Reported measurements

Measurements on LiNbO3 (at 643.85 nm, in the basal plane, 297.65 K) yield a refractive index of 2.2835.

By experiment, one obtains for Cu (at 460 nm) a refractive index of 1.0942.

Measurements on K2H2P2O6(H2O)2 (at 589 nm, least principal value, 298 K) yield a refractive index of 1.4893.

Measurements on SrTiO3 (at 1000 nm) yield a refractive index of 2.316.

By experiment, one obtains for BaF2 a refractive index of 1.476.

By experiment, one obtains for UO3(H2O)2 (at 589 nm, schoepite, greatest principal value) a refractive index of 1.735.

Measurements on MnSO4(H2O)5 (triclinic, white light, middle principal value) yield a refractive index of 1.508.

Measurements on Ge (at 488 nm, 298 K) yield a refractive index of 4.3.

By experiment, one obtains for Ca9B26O34(OH)24Cl4(H2O)13 (P1, at 589 nm, pringleite, greatest principal value) a refractive index of 1.57.

By experiment, one obtains for Nd2(MoO4)3 (at 589 nm, middle principal value) a refractive index of 2.0239.

By experiment, one obtains for K2Mg(SO4)2(H2O)6 (at 486 nm, greatest principal value) a refractive index of 1.4827.

By experiment, one obtains for NaAlSi3O8 (at 589 nm, albite, low-temperature modification, least principal value) a refractive index of 1.5286.

By experiment, one obtains for BiF3 (film, at 10000 nm) a refractive index of 1.68.

Measurements on Ca2Mg14Al4(CO3)(OH)42(H2O)30 (at 589 nm, wermlandite, in the basal plane) yield a refractive index of 1.493.

By experiment, one obtains for (Zr(SO4)2)2(H2O)3 (at 589 nm, monoclinic, least principal value) a refractive index of 1.612.

By experiment, one obtains for Sb2S3 (Pnma, at 760 nm, stibnite, greatest principal value) a refractive index of 4.303.